Reported measurements

Q: What melting point has been measured for SbH3?
A: -94 °C.

Task: give the experimental result for Mn5Si3 (D8_8).
Answer: melting point 1300 °C

Task: give the experimental result for K2Cd(NO3)4.
Answer: melting point 199 °C

Task: give the experimental result for Ne (solid).
Answer: melting point -248.68 °C

Q: What melting point has been measured for TiCl4?
A: -23.4 °C.

Q: What melting point has been measured for B (β-rhombohedral)?
A: 2076 °C.

Q: What melting point has been measured for Cd (P63/mmc, hcp)?
A: 320 °C.

Q: What melting point has been measured for MoSi2 (I4/mmm, C11_b)?
A: 2020 °C.